Measured properties

Measurements on RbI (from low-temperature T^3 dependence, calorimetric) yield a Debye temperature of 103 K.
Measurements on Yb (low-temperature value) yield a Debye temperature of 118 K.
Measurements on TiC (per gram-atom of alloy, elastic) yield a Debye temperature of 940 K.
By experiment, one obtains for Mo (from data between half the Debye temperature and the Debye temperature, calorimetric) a Debye temperature of 380 K.
By experiment, one obtains for Hf0.5Zr0.5V2 (Laves) a Debye temperature of 197 K.
By experiment, one obtains for Al (from elastic constants, T to 0 K, elastic) a Debye temperature of 431 K.
By experiment, one obtains for LiF (Debye fit near T = 0.3 theta, calorimetric) a Debye temperature of 680 K.
Measurements on Hg (solid, moderate-temperature value) yield a Debye temperature of 100 K.
By experiment, one obtains for GaAs (F-43m, zincblende, 300 K) a Debye temperature of 370 K.
Measurements on InSb (F-43m, zinc blende, calorimetric) yield a Debye temperature of 240 K.
By experiment, one obtains for KBr (Debye fit to specific heat over the temperature range, calorimetric, 79 to 417 K) a Debye temperature of 177 K.
Measurements on La2Ba(MnO3)3 (approximate value) yield a Debye temperature of 400 K.